composition	thermal conductivity (measured) [W/(cm K)]
Al2O3 (R-3c, ceramic, α, 99.9% pure, grain size 15-45 um, 373 K)	0.28
Mg (purity at least 99.9%, 600 K)	1.5
NaCl (175 K)	0.11
SiO2 (amorphous, film, thermal oxide)	0.014
UO2 (Fm-3m, fluorite, 1273 K)	0.025
Pt0.798Ir0.202	0.17
C (Fd-3m, film, diamond, CVD, defective, Raman line FWHM 12.2 cm-1)	3.6
Au (291 K)	3.1